## CuGaInO4 (R-3m, for In-O)
Lab-measured results
bond length: 2.2 Å

## Ag (cF4, for Ag-Ag, 298 K)
Lab-measured results
bond length: 2.889 Å

## Mg2GeS4 (olivine, mean octahedral M-X distance, for Mg-S)
Lab-measured results
bond length: 2.588 Å

## Ge2Sb2Te5 (amorphous, for Sb-Te)
Lab-measured results
bond length: 2.85 Å

## ZnCO3 (R-3c, calcite type, for Zn-O)
Lab-measured results
bond length: 2.111 Å

## Cu2O (cuprite, for Cu-O)
Lab-measured results
bond length: 1.8483 Å

## CaAl2(Al2Si2)O10(OH)2 (Cc, margarite-2M1, mean over tetrahedral site T(12), about Si0.88Al0.12, for Si-O)
Lab-measured results
bond length: 1.628 Å

## Pt2ZnCd (P4/mmm, powder, for Pt-Cd)
Lab-measured results
bond length: 2.83 Å

## MnP4 (C2/c, monoclinic, eight-layer stacking variant, average, for P-P)
Lab-measured results
bond length: 2.225 Å

## CsI (Pm-3m, CsCl type, 8-coordinated Cs, for Cs-I, 298 K)
Lab-measured results
bond length: 3.96 Å

## V5As2.74 (I4/mcm, W5Si3 type, shortest, in chains along c, for V-V)
Lab-measured results
bond length: 2.41 Å

## YBa2Cu3O7 (orthorhombic, Cu(1)-O(1), for Cu-O, along c)
Lab-measured results
bond length: 1.846 Å

## In2Mo15Se19 (R-3c, shortest Mo-Mo distance, within Mo triangle, for Mo-Mo)
Lab-measured results
bond length: 2.673 Å

## Bi2In4S9 (mean metal-anion distance, for In-S)
Lab-measured results
bond length: 2.631 Å

## NiZrH2.7 (filled-up CrB type, oC~19, for Ni-H)
Lab-measured results
bond length: 1.77 Å

## BeTe (for Be-Te)
Lab-measured results
bond length: 2.436 Å